Researchers measured Fe (commercial purity, ingot iron) and found that its melting point is 1540 °C.

When CsCaCl3 is measured, the melting point is 908 °C.

Researchers measured Pt0.697Ir0.303 (solidus) and found that its melting point is 1880 °C.

When P4S2 is measured, the melting point is 46 °C.

Researchers measured SnSe2 and found that its melting point is 651 °C.

Researchers measured Ga2I4 and found that its melting point is 221 °C.

Researchers measured La3S4 (I-43d, Th3P4 type) and found that its melting point is 2100 °C.

Researchers measured Mg(PO3)2 and found that its melting point is 1160 °C.

When N2O4 (solid) is measured, the melting point is -12 °C.

Researchers measured NH4HF2 (solid) and found that its melting point is 126 °C.

When Na3AlF6 (cryolite) is measured, the melting point is 1010 °C.

When SmBr2 is measured, the melting point is 700 °C.

Researchers measured Eu(NO3)3(H2O)6 (sealed tube) and found that its melting point is 85 °C.

Researchers measured CsF(HF)3 and found that its melting point is 33 °C.

When W2C is measured, the melting point is 2860 °C.

Researchers measured La2Te3 (cubic) and found that its melting point is 1490 °C.